Values from experiment

formula	elastic constant C44 (measured) [GPa]
Be3Al2Si6O18 (beryl)	67.7
TlBr (Pm-3m, CsCl type)	7.5
GaP (cubic)	70.3
Al (493.2 K)	25.01